Experimental results

[experimental] GaN (zincblende): hole mobility = 350 cm²/(V s)